Values from experiment

Experiment gives (In0.53Ga0.47As)0.57(In0.52Al0.48As)0.43 (film, at 1300 nm, lattice-matched to InP) a refractive index of 3.47.
Experiments find that (NH4)2Ca(SO4)2(H2O)1 (at 589 nm, greatest principal value) has a refractive index of 1.536.
Experiment gives LiNbO3 (mean over directions) a refractive index of 2.27.
Experiments find that Mg2UO2(CO3)3(H2O)18 (at 589 nm, bayleyite, least principal value) has a refractive index of 1.455.
Experiment gives SiO2 (at 589 nm, α-quartz, greatest principal value) a refractive index of 1.553.
Experiment gives Al2O3 (R-3c, at 1.78448e+06 nm, sapphire, at 168 GHz, in the basal plane, 298 K) a refractive index of 3.066.
Experiments find that ZnS (F-43m, at 10000 nm, cubic) has a refractive index of 2.1986.
Experiments find that H2O (ice, average over visible range) has a refractive index of 1.31.
Experiments find that Ir3Si5 (film, at 1549.8 nm, polycrystalline film) has a refractive index of 3.912.
Experiments find that SiO2 (at 5000 nm, quartz, in the basal plane) has a refractive index of 1.4125.
Experiment gives Al2Si4O10(OH)2 (pyrophyllite) a refractive index of 1.57.
Experiments find that ZnO (film, at 632.8 nm, polycrystalline, c-axis normal to film) has a refractive index of 1.9732.
Experiments find that Mg2SiO4 (at 589 nm, olivine, mean index) has a refractive index of 1.651.
Experiment gives Al2O3 (film, at 550 nm, deposited at 313 K) a refractive index of 1.54.
Experiment gives CaCO3 (R-3c, calcite, least principal value) a refractive index of 1.48.
Experiments find that MgZr(PO4)2(H2O)4 (at 589 nm, greatest principal value) has a refractive index of 1.635.
Experiments find that Al2SiO5 (P-1, at 589 nm, kyanite, single value for birefringent mineral) has a refractive index of 1.723.
Experiments find that AlN has a refractive index of 1.95.
Experiments find that LiAlSiO4 (at 589 nm, eucryptite, along c) has a refractive index of 1.586.
Experiments find that GaP (at 3390 nm, cubic -43m) has a refractive index of 3.02.
Experiment gives Na2H2P2O6(H2O)6 (at 671 nm, middle principal value) a refractive index of 1.4861.
Experiment gives MgSiO3 (at 589 nm, enstatite, colourless natural crystal, greatest principal value) a refractive index of 1.668.
Experiment gives MgSiO3 (Pbca, enstatite, middle principal value) a refractive index of 1.654.
Experiments find that SrS2O6(H2O)4 (at 656 nm, hexagonal, relative to air, along c) has a refractive index of 1.5232.
Experiments find that Ti (film, at 632.8 nm, evaporated) has a refractive index of 3.
Experiment gives KCl (infrared optical material) a refractive index of 1.47.
Experiments find that Al2SiO4F2 (at 589 nm, topaz, greatest principal value) has a refractive index of 1.62.
Experiments find that SiO2 (at 2172 nm, quartz, along c, 291 K) has a refractive index of 1.5261.
Experiment gives As2S3 (amorphous, at 3000 nm, glass) a refractive index of 2.415.
Experiments find that BaBe(PO4)F (P1, at 589 nm, babefphite, greatest principal value) has a refractive index of 1.632.
Experiment gives Na2Ca(CO3)2 (at 589 nm, zemkorite, natural, K-bearing, along c) a refractive index of 1.513.
Experiments find that TlBr0.457I0.543 (at 690.7 nm, 268 K) has a refractive index of 2.5421.